{"formula": "Cs2SbBr6 (tetragonal, distorted K2PtCl6 type, 294 K)", "source": "experimental", "unit cell": "a = 7.668 Å, c = 10.982 Å"}
{"formula": "PuSb (fcc)", "source": "experimental", "unit cell": "a = 6.241 Å"}